{"formula": "Cu2CdSiSe4 (orthorhombic, low-temperature modification)", "source": "experimental", "unit cell": "a = 7.99 Å"}
{"formula": "K2CdGe3Se8 (monoclinic)", "source": "experimental", "unit cell": "a = 7.61 Å, b = 12.4 Å, c = 17.66 Å"}
{"formula": "Co2MnGe (Fm-3m, L2_1 Heusler)", "source": "experimental", "unit cell": "a = 5.74 Å"}
{"formula": "CuSm3GeS7 (hexagonal)", "source": "experimental", "unit cell": "a = 10.01 Å"}
{"formula": "Nd7O6(BO3)(PO4)2 (monoclinic)", "source": "experimental", "unit cell": "b = 17.51 Å"}
{"formula": "K2Nb3S6 (powder, LiNbS2 or KNbSe2 type)", "source": "experimental", "unit cell": "a = 3.35 Å, c = 16.22 Å"}
{"formula": "Ca5(PO4)3(OH) (hydroxyapatite, natural)", "source": "experimental", "unit cell": "a = 9.43 Å, c = 6.88 Å"}
{"formula": "Ti2ZrHf0.5VNb0.5 (Im-3m, polycrystal, bcc, as-cast, arc-melted)", "source": "experimental", "unit cell": "a = 3.34 Å"}
{"formula": "HfRhGa (P-62m, Fe2P type)", "source": "experimental", "unit cell": "a = 7.24 Å, c = 3.3 Å"}
{"formula": "CuHgSeCl (orthorhombic)", "source": "experimental", "unit cell": "a = 6.94 Å, b = 12.76 Å, c = 4.25 Å"}
{"formula": "Nd2SiS5 (La2GeS5 type, monoclinic, unique axis c)", "source": "experimental", "unit cell": "a = 7.74 Å, b = 7.48 Å, c = 12.43 Å"}
{"formula": "Cu3Se2 (P4/mmm, umangite (tetragonal), 298 K)", "source": "experimental", "unit cell": "a = 6.4 Å, c = 4.28 Å"}
{"formula": "CuTi (P4/nmm, θ-CuTi)", "source": "experimental", "unit cell": "a = 3.12 Å, c = 5.92 Å"}
{"formula": "Ce2SnS5 (orthorhombic)", "source": "experimental", "unit cell": "a = 11.24 Å, b = 7.86 Å, c = 3.95 Å"}
{"formula": "Li1.7SnNbSe3 (lithium-intercalated layered compound)", "source": "experimental", "unit cell": "c = 37.87 Å"}
{"formula": "Cu2S (hexagonal (high chalcocite))", "source": "experimental", "unit cell": "a = 3.96 Å, c = 6.72 Å"}